Values from experiment

(PNCl2)3 by measurement -> heat of fusion 20.9 kJ/mol
I2 (rhombic) by measurement -> heat of fusion 15.52 kJ/mol
Bi (rhombohedral) by measurement -> heat of fusion 10.8 kJ/mol
K2SO4 (P-3m1, trigonal) by measurement -> heat of fusion 36.64 kJ/mol